Values from experiment

CoI2 (298 K) by measurement -> formation enthalpy -88.7 kJ/mol
SiO (amorphous, recalculated from heats of solution; sublimed and condensed at 900 C, 298 K) by measurement -> formation enthalpy -445.6 kJ/mol
PCl5 by measurement -> formation enthalpy -445.5 kJ/mol
Co(NH3)3(N3)3 (298 K) by measurement -> formation enthalpy 400.4 kJ/mol